Reported measurements

| composition | thermal conductivity [W/(m K)], measured |
|---|---|
| Ba0.998La0.002SnO3 (perovskite, 1073 K) | 4 |
| Zn4Sb3 (β, 298 K) | 0.8 |
| Al (273 K) | 227.95 |
| Ti (total, at twice the Debye temperature) | 19 |
| Bi (film) | 5.2 |
| BN (P63/mmc, hexagonal, highly oriented pyrolytic BN, along a, 298 K) | 400 |
| Au (373 K) | 294.2 |
| CrN (approximate, 294 K) | 12 |
| CaAl2Si2O8 (ceramic, anorthite, corrected to 100% density, 298 K) | 1.503 |
| SrTiO3 (along [100], 80 K) | 18 |
| Pd (pure, 291 K) | 70.42 |
| Ni (673 K) | 64.6 |